Measured properties

Pt0.950Au0.050 (annealed) was studied experimentally, and its Vickers hardness equals 80 kgf/mm².
As measured, Pb (Fm-3m, fcc) is found to have a Vickers hardness of 5 kgf/mm².
As measured, Li (bcc) is found to have a Vickers hardness of 0.4 kgf/mm².
As measured, Ni (film, electrodeposited from chloride-acetate bath) is found to have a Vickers hardness of 350 kgf/mm².
As measured, Pt0.861Cu0.139 (annealed at 800 C, 5 wt% Cu) is found to have a Vickers hardness of 150 kgf/mm².
As measured, Ti0.783V0.099Al0.118 (α'' martensite, quenched from beta field, composition converted from nominal wt%) is found to have a Vickers hardness of 330 kgf/mm².
As measured, Al2Cu (body-centred tetragonal, HV0.01) is found to have a Vickers hardness of 632 kgf/mm².
Cu3As (β-domeykite (hexagonal)) was studied experimentally, and its Vickers hardness equals 250 kgf/mm².